Values from experiment

[experimental] K (Im-3m, A2 (bcc), 298 K): standard entropy = 64 J/(mol K)
[experimental] CrI3 (298 K): standard entropy = 200 J/(mol K)
[experimental] Hg2I2 (tetragonal): standard entropy = 235 J/(mol K)
[experimental] FeS2 (298 K): standard entropy = 53 J/(mol K)
[experimental] GeS (orthorhombic, 298 K): standard entropy = 66 J/(mol K)
[experimental] V2O3 (298 K): standard entropy = 99 J/(mol K)
[experimental] CaCO3 (298 K): standard entropy = 92 J/(mol K)
[experimental] KNO3 (298 K): standard entropy = 133 J/(mol K)